Values from experiment

[experimental] Cu26Nb2Sn6S32 (cubic, calculated from X-ray lattice parameter): density = 4.61 g/cm³
[experimental] Be3Al2Si6O18 (beryl, natural gem, from specific gravity): density = 2.7 g/cm³
[experimental] Pb5(AsO4)3Cl (P21/c, mimetite, monoclinic, calculated from X-ray cell): density = 7.28 g/cm³
[experimental] MgCr2O4 (magnesiochromite): density = 4.39 g/cm³
[experimental] Zn4Si2O7(OH)2(H2O) (Imm2, hemimorphite, calculated from unit cell): density = 3.484 g/cm³
[experimental] SiC (fibre): density = 3.2 g/cm³
[experimental] Mn3O4 (hausmannite, 298 K): density = 4.873 g/cm³
[experimental] Cu2GeTe3 (tetragonal): density = 5.95 g/cm³
[experimental] HBO2 (P-43n, cubic, HBO2-I): density = 2.486 g/cm³
[experimental] Sr10Al6Sm6Si30O7N54 (orthorhombic, calculated from lattice parameters): density = 4.284 g/cm³
[experimental] (NH4)2Mn(SO4)2(H2O)6 (monoclinic): density = 1.825 g/cm³
[experimental] Cu7.75GeS5.75Br0.25 (cubic, calculated from X-ray cell): density = 5.202 g/cm³
[experimental] CaSO4 (anhydrite, 298 K): density = 2.964 g/cm³
[experimental] NO3F (solid, 79.95 K): density = 1.951 g/cm³
[experimental] NiTe2 (P-3m1, cadmium iodide, 357 K): density = 7.575 g/cm³
[experimental] SmTaO4 (C2/c): density = 8.55 g/cm³
[experimental] NI3(NH3) (rhombic): density = 3.5 g/cm³
[experimental] UO2 (Fm-3m, fluorite, theoretical density, 298 K): density = 10.96 g/cm³
[experimental] Be3Al2Si6O18 (beryl, natural Maxixe-type gem, contains Cs and traces of Fe, Mn): density = 2.71 g/cm³
[experimental] Pu2O3 (cubic, theoretical (fully dense)): density = 10.2 g/cm³
[experimental] Sr7Ga8Sb8 (hexagonal, calculated from X-ray cell, 120 K): density = 5.7 g/cm³
[experimental] FeS2 (Pa-3, pyrite, mineral specific gravity): density = 5.02 g/cm³
[experimental] Na2HPO4(H2O)7: density = 1.7 g/cm³
[experimental] V0.800Cr0.147Ti0.053 (V-15Cr-5Ti by weight): density = 6.16 g/cm³
[experimental] InN (P63mc, wurtzite, 300 K): density = 6.88 g/cm³
[experimental] Ca(UO2)2Si6O15(H2O)5 (P2/c, haiweeite, measured specific gravity): density = 3.35 g/cm³
[experimental] Cu9Fe9S16 (P-42m, mooihoekite, measured specific gravity): density = 4.36 g/cm³
[experimental] MoB2: density = 7.12 g/cm³
[experimental] Cu2O (cuprite, specific gravity): density = 6 g/cm³
[experimental] ZnS (P63mc, wurtzite): density = 4.075 g/cm³
[experimental] MnSO4(H2O) (C2/c, monoclinic, kieserite type): density = 2.96 g/cm³
[experimental] TlI (powder, high-temperature cubic, X-ray density, 293 K): density = 7.37 g/cm³